composition	unit cell (experimental)
TaC0.38 (β (hexagonal Ta2C))	a = 3.101 Å, c = 4.937 Å
RbO2 (I4/mmm, C11, face-centred tetragonal cell)	a = 6 Å, c = 7.03 Å
H3NBH3 (tetragonal (high-temperature))	a = 5.255 Å
Ca4Si2O7F2 (cuspidine)	a = 10.906 Å, b = 10.521 Å, c = 7.518 Å
TiNb2O7	a = 11.93 Å, b = 3.81 Å, c = 20.44 Å
Ag2In2GeS6 (monoclinic)	c = 12.198 Å
AgInTe2 (I-42d, chalcopyrite)	a = 6.406 Å
Tl2Ba2Ca2Cu3O10 (Tl-2223)	c = 35.74 Å
PbCrO3 (cubic perovskite)	a = 4 Å
BaSe (Fm-3m, NaCl (B1) type)	a = 6.589 Å
NH4Br (Pm-3m, CsCl type, form stable below 138 C)	a = 4.05 Å
YCo3B2 (P6/mmm, 298 K)	a = 5.033 Å
Sc2Gd3S7 (Y5S7 type)	a = 12.29 Å, b = 3.741 Å, c = 11.26 Å
Ti0.535Ni0.37Cu0.095 (Pm-3m, film, B2)	a = 3.032 Å
DyPtSn (P-62m, Fe2P type)	a = 7.427 Å, c = 3.981 Å
LiMn2O4 (orthorhombic Fddd, low-temperature phase, below about 283 K)	a = 24.75 Å, b = 24.801 Å, c = 8.19 Å
LaBa2Cu3O7 (powder, tetragonal, oxygen content not determined, O7 nominal, 298 K)	a = 3.92 Å, c = 11.76 Å
Fe3O4 (magnetite)	a = 8.396 Å
PtAs2 (Pa-3, sperrylite)	a = 5.97 Å
CsZnLaTe3 (orthorhombic, 153 K)	a = 4.536 Å, b = 16.62 Å, c = 12.085 Å
Sr2FeO3F (I4/mmm, K2NiF4 type)	a = 3.84 Å
Eu2GeS4 (Sr2GeS4 type, monoclinic, unique axis c)	a = 6.7 Å, b = 8.22 Å, c = 6.67 Å
NaBaB5O9	a = 6.577 Å, b = 13.872 Å, c = 8.371 Å
NiSb2 (nisbite (marcasite type))	a = 5.162 Å, b = 6.303 Å, c = 3.839 Å
AgCl (cubic)	a = 5.558 Å
Mn3O4 (tetragonal spinel)	c = 9.454 Å
Na2Al2Si3O10(H2O)2 (natrolite, partial Si/Al disorder)	a = 18.354 Å, b = 18.587 Å, c = 6.608 Å
LiAlSi2O6(H2O) (bikitaite)	a = 8.61 Å, b = 4.96 Å, c = 7.61 Å
NaNd(SO4)2 (triclinic cell)	a = 6.95 Å, b = 6.343 Å, c = 7.215 Å
LaMn2Si2 (I4/mmm, powder, ThCr2Si2 type)	a = 4.114 Å, c = 10.611 Å
BaAl2Si3O10(H2O)4 (edingtonite)	a = 9.6 Å, b = 9.6 Å, c = 6.54 Å
K2CuCl3 (orthorhombic)	a = 12 Å, b = 12.55 Å, c = 4.2 Å